GaP (at 337 um wavelength, transverse) was studied experimentally, and its electron mass equals 0.25 m_e.
As measured, Ge (diamond structure, longitudinal) is found to have an electron mass of 1.58 m_e.